Measurements on Sm2Fe17N3.9 (nitrided in ammonia) yield a unit cell of a = 8.763 Å, c = 12.813 Å.
By experiment, one obtains for K2PbFe(NO2)6 (J2_1 or related) a unit cell of a = 10.33 Å.
Measurements on FeSe2 (orthorhombic) yield a unit cell of a = 4.8 Å, b = 5.726 Å, c = 3.582 Å.
By experiment, one obtains for Yb2S3 (Ia-3, θ, Mn2O3 type) a unit cell of a = 12.449 Å.
Measurements on VOCl2 (orthorhombic cell) yield a unit cell of a = 3.842 Å, b = 11.761 Å, c = 3.383 Å.
Measurements on GaSe (2H) yield a unit cell of a = 3.74 Å, c = 15.92 Å.
Measurements on Sn (white, tI4) yield a unit cell of a = 5.832 Å.
Measurements on Fe2O3 (maghemite, γ, defect spinel) yield a unit cell of a = 8.347 Å.
Measurements on BiFeO3 (R3c, powder, rhombohedral perovskite, calcined at 860 C, multiphase sample) yield a unit cell of a = 5.574 Å, c = 13.858 Å.
By experiment, one obtains for Cr2N (film, trigonal, phase in two-phase Zr-Ti-Cr-Nb nitride coating) a unit cell of a = 4.8 Å, c = 4.472 Å.
Measurements on Mg1.2Fe1.6Ti0.2O4 (Fd-3m, polycrystal, spinel, quenched from 1200 C) yield a unit cell of a = 8.392 Å.
By experiment, one obtains for Mg14Si5O24 (anhydrous phase B) a unit cell of b = 14.2 Å.
By experiment, one obtains for LiBa5GaN3F5 (orthorhombic) a unit cell of a = 15.463 Å, b = 5.707 Å, c = 12.259 Å.
Measurements on EuF2 (cubic) yield a unit cell of a = 5.836 Å.
By experiment, one obtains for WO2 (monoclinic) a unit cell of c = 5.561 Å.
Measurements on Ni0.7Zn0.3Fe2O4 (Fd-3m, ceramic, spinel, spinel phase in composite sintered at 1180 C) yield a unit cell of a = 8.38 Å.